K (bcc) was studied experimentally, and its melting point equals 63.7 °C.
As measured, P3S6 is found to have a melting point of 298 °C.
Mo was studied experimentally, and its melting point equals 2605 °C.
YbAs2Se4 (incongruent) was studied experimentally, and its melting point equals 730 °C.
As (α, under 28 atm) was studied experimentally, and its melting point equals 817.1 °C.
CaF2 (cubic) was studied experimentally, and its melting point equals 1425 °C.
As measured, W2C (hexagonal) is found to have a melting point of 2856 °C.
Se (crystalline) was studied experimentally, and its melting point equals 217 °C.
As measured, Ga2Se3 (P63mc, β, wurtzite type) is found to have a melting point of 1020 °C.
As measured, PSBr3 (cubic) is found to have a melting point of 37.8 °C.
As measured, Sc(ReO4)3 (triclinic) is found to have a melting point of 735 °C.
As measured, Cu8GeS6 (incongruent) is found to have a melting point of 980 °C.
HF (solid) was studied experimentally, and its melting point equals -83.7 °C.
K3TiCl5 was studied experimentally, and its melting point equals 766 °C.
As measured, LiCl(H2O) is found to have a melting point of 99 °C.
As measured, HfC (Fm-3m, NaCl type) is found to have a melting point of 3900 °C.